- NaCa2Be3Si4O13(OH)(H2O)2 (alflarsenite): unit cell (measured) a = 7.122 Å, b = 19.838 Å, c = 9.807 Å
- Ca9.868P5.586O26.35H4.006 (hydroxyapatite): unit cell (measured) a = 9.439 Å, c = 6.886 Å
- KAg(CN)2 (P-31c, trigonal (F5_10)): unit cell (measured) a = 7.38 Å, c = 17.55 Å
- Bi2Sr1.6La0.4CuO6: unit cell (measured) a = 5.37 Å, b = 5.4 Å